Reported measurements

Hg0.782Cd0.218Te (film, 6.6e+14 carriers per cm³, n-type, Hg-annealed epilayer, Hall, 77 K) by measurement -> electron mobility 94000 cm²/(V s)
Mg2Sn (298 K) by measurement -> electron mobility 320 cm²/(V s)
Al0.65Ga0.35N (film, 2.5e+19 carriers per cm³, n-type, In-Si co-doped) by measurement -> electron mobility 22 cm²/(V s)
C (Fd-3m, film, diamond, P-doped, homoepitaxial on (111), Hall, 500 K) by measurement -> electron mobility 23 cm²/(V s)
CdS (film, 1.9e+19 carriers per cm³, Cl-doped, H2-annealed 350 C 20 min, Hall, 298 K) by measurement -> electron mobility 4.5 cm²/(V s)
InSb (5.5e+15 carriers per cm³, n-type, Hall, 77 K) by measurement -> electron mobility 155000 cm²/(V s)
InN (film, 7e+17 carriers per cm³, n-type, polycrystalline, sputtered from metallic In target, Hall) by measurement -> electron mobility 730 cm²/(V s)
V3O5 (below 430 K transition, Hall) by measurement -> electron mobility 0.43 cm²/(V s)
SiC (P63mc, 4H, intrinsic or unintentionally doped, 300 K) by measurement -> electron mobility 900 cm²/(V s)
C48K (average carrier mobility, donor graphite intercalation compound, in the basal plane, 300 K) by measurement -> electron mobility 2300 cm²/(V s)
GaAs (1e+14 carriers per cm³, n-type) by measurement -> electron mobility 6800 cm²/(V s)
In2O3 (film, 2.9e+19 carriers per cm³, 0.3 at.% Eu-doped, sprayed, annealed 450 C 2 h in nitrogen, Hall) by measurement -> electron mobility 5.6 cm²/(V s)